Laboratory data

According to lab measurements, GdFeO3 (real part, at submillimetre wavelengths (100-1000 GHz), near F-mode AFMR, along c, 300 K) has a static permittivity of 24.7.
According to lab measurements, Sr2LaSbO6 (cubic, at 1 MHz) has a static permittivity of 13.6.
In the laboratory, Ca2Nb2O7 (monoclinic, constant strain, 11 component) shows a static permittivity of 45.
According to lab measurements, Li3Mg2NbO6 (ceramic, rock-salt structure, microwave frequency) has a static permittivity of 16.8.
In the laboratory, SiO2 (amorphous, very low frequency, 293 K) shows a static permittivity of 3.8.
In the laboratory, ZnS (zincblende, clamped and unclamped) shows a static permittivity of 8.3.
According to lab measurements, CaCO3 (eps33, at 94 GHz, along c, 298 K) has a static permittivity of 8.31.
According to lab measurements, Ta2O5 (at 1 kHz, 298 K) has a static permittivity of 21.2.
In the laboratory, Ba0.3Sr0.7TiO3 (at 1 kHz) shows a static permittivity of 760.04.
In the laboratory, Ba2NaNb5O15 (orthorhombic, unclamped, along b) shows a static permittivity of 247.
According to lab measurements, Bi0.4Pb0.6Sc0.4Ti0.6O3 (film, rhombohedral perovskite, 1000 nm epitaxial (001) film, 298 K) has a static permittivity of 850.
In the laboratory, Ca0.7Nd0.3Ti0.7Al0.3O3 (ceramic, microwave frequency, sintered at 1450 C) shows a static permittivity of 43.7.
According to lab measurements, CuInSe2 (chalcopyrite, p-type) has a static permittivity of 13.
In the laboratory, SiO2 (quartz, along c) shows a static permittivity of 4.98.
According to lab measurements, YbPO4 (ceramic, microwave frequency) has a static permittivity of 8.7.
In the laboratory, Pb0.7Ba0.3Nb2O6 (ceramic) shows a static permittivity of 640.
In the laboratory, TiO2 (film, spin coated and annealed) shows a static permittivity of 27.
According to lab measurements, BaZr0.30Ti0.70O3 (film, perovskite, zero bias field, polycrystalline PLD film on Pt/Ti/SiO2/Si) has a static permittivity of 485.
According to lab measurements, Ba4.2(Sm0.8Nd0.2)9.2Ti18O54 (ceramic, microwave frequency) has a static permittivity of 84.
According to lab measurements, HfO2 (film, reactive-sputtered, 23 nm gate dielectric on AlGaN/GaN) has a static permittivity of 21.
In the laboratory, SiO2 (amorphous, film, PECVD film) shows a static permittivity of 5.
In the laboratory, BaGa0.2Fe11.8O19 (ceramic, M-type hexaferrite, radio frequency, sintered at 920 C with 3 wt% Bi2O3, about 4-7% porosity, 298 K) shows a static permittivity of 13.41.
In the laboratory, UO2 (298 K) shows a static permittivity of 24.
In the laboratory, BaTiO3 (ceramic, poled, constant stress, perpendicular to poling axis, 298 K) shows a static permittivity of 1450.
In the laboratory, CaNb2O6 (5 to 500 kHz, along a, 298 K) shows a static permittivity of 22.8.
In the laboratory, (La0.6667TiO3)0.96(LaAlO3)0.04 (ceramic, perovskite, at microwave frequency) shows a static permittivity of 72.
In the laboratory, Bi18Ca2.2Zn5.8Nb12O65 (ceramic, at 3.2 GHz) shows a static permittivity of 79.
In the laboratory, Li2B4O7 (free (constant stress), at 1 kHz, along a, 298 K) shows a static permittivity of 9.32.
According to lab measurements, Be3Al2Si6O18 (beryl, shortest charging time, in the basal plane) has a static permittivity of 7.58.
According to lab measurements, Al2O3 (ceramic, 298 K) has a static permittivity of 10.
In the laboratory, HgO (yellow form, at 100 kHz, 298 K) shows a static permittivity of 9.4.
In the laboratory, LiNbO3 (clamped, congruent, doped 0.625 mol% ZrO2, along c, 298 K) shows a static permittivity of 29.8.